What is the band gap of CaFe₄Sb₁₂? It has none, as it is a metal.

Ca₂Pb's band gap is 0.46 eV.